Measured properties

In the laboratory, P4S5 (P21/m, β, uncorrected for libration, for P-P) shows a bond length of 2.284 Å. In the laboratory, Ba1.14Mo8O16 (triclinic, Mo(1)-O(1), distorted clusters, for Mo-O) shows a bond length of 2.082 Å.